The band gap is 11.0 eV in LiLuF4, against 10.8 eV in KF.